| composition | diffusion coefficient [cm²/s], experimental |
|---|---|
| Si (for Ge, 1473 K) | 5.2e-14 |
| Zn2SiO4 (for Zn, 1582 K) | 3.6e-11 |
| Fe (austenite, 3 at% C, for C, 1273 K) | 4.4e-07 |
| Fe0.97V0.03 (γ, chemical diffusion, for V, 1623 K) | 2.8e-10 |
| Fe (α, for Co, 1073 K) | 1.9e-12 |